Experimental results

[lab-measured] GaPO4 (to a new high-pressure form, approximate, 723 K): transition pressure = 5.5 GPa
[lab-measured] PbTiO3 (tetragonal perovskite, to cubic paraelectric): transition pressure = 12 GPa
[lab-measured] Ga (to Ga-II, 300 K): transition pressure = 2 GPa
[lab-measured] TmSe0.32Te0.68 (semiconductor to metallic state, continuous valence transition): transition pressure = 1.5 GPa
[lab-measured] Bi (I, to Bi II, centre of hysteresis, 298 K): transition pressure = 2.5 GPa
[lab-measured] Sc (to Sc-IV, 300 K): transition pressure = 140 GPa
[lab-measured] Fe (bcc (α), to hcp (ε), approximate, 298 K): transition pressure = 15 GPa
[lab-measured] Pb (P63/mmc, hcp, to bcc; lower stability limit of new phase, 298 K): transition pressure = 110 GPa
[lab-measured] SiO2 (quartz, to coesite, 1473 K): transition pressure = 3.2 GPa
[lab-measured] Tm2O3 (Ia-3, C-type, to B-type monoclinic, on compression): transition pressure = 12 GPa
[lab-measured] CaCO3 (R-3c, calcite (CaCO3-I), to CaCO3-II, on compression, 298 K): transition pressure = 1.6 GPa
[lab-measured] MgSiO3 (Pnma, perovskite, to post-perovskite (CaIrO3 type, Cmcm), approximate, at high temperature): transition pressure = 120 GPa
[lab-measured] ZrSiSe (P4/nmm, tetragonal P4/nmm, to orthorhombic Pmn21, onset, incomplete at 45.4 GPa, 298 K): transition pressure = 14 GPa
[lab-measured] AgNO3 (II-III phase boundary, 373 K): transition pressure = 3.4 GPa
[lab-measured] GaP (to metallic phase, 298 K): transition pressure = 22 GPa
[lab-measured] VOCl (to incommensurate structure, approximate): transition pressure = 15 GPa
[lab-measured] ZrW2O8 (cubic, to orthorhombic, irreversible, approximate): transition pressure = 0.21 GPa
[lab-measured] ZnSe: transition pressure = 14 GPa
[lab-measured] Er (hR3 (Sm type), to hP4 (La type), 298 K): transition pressure = 24 GPa
[lab-measured] Ce (Fm-3m, fcc, to mS4 structure): transition pressure = 5.1 GPa
[lab-measured] NiI2 (insulator to metal, no structural change): transition pressure = 17 GPa
[lab-measured] InAs (F-43m, zincblende, to rock-salt, on loading): transition pressure = 7.6 GPa
[lab-measured] MnSe (Fm-3m, powder, α, B1 (NaCl type), to B8 (NiAs type), approximate onset, B1 persists to 15 GPa): transition pressure = 10 GPa
[lab-measured] CdGa2S4 (I-4, defect chalcopyrite, to defect cubic NaCl-type structure): transition pressure = 17 GPa